Reported measurements

Ba0.99Eu0.01Al3Si4N9 (monoclinic) by measurement -> monoclinic angle β 118.84 °
O (α, solid oxygen, below -243.3 C) by measurement -> monoclinic angle β 132.53 °